Reported measurements

Experiments find that AlN (P63mc, wurtzite, direct, extrapolated to 0 K, 0 K) has a band gap of 6.25 eV.

Experiments find that Sb2Te3 (R-3m, tetradymite, approximate value) has a band gap of 0.28 eV.

Experiment gives K4GeSe4 (cubic) a band gap of 2.46 eV.

Experiments find that PbSe (0 K) has a band gap of 0.17 eV.